Reported measurements

Experiment gives TiN (ceramic, 98% dense, grain size 400 nm) a Vickers hardness of 21.5 GPa.